formula	magnetic order (experimental)
MnSb (P63/mmc, NiAs type, slight metal excess, Mn(1+delta)Sb)	ferromagnetic